Task: give the experimental result for Sb2Se3 (film).
Answer: ionisation energy 5.3 eV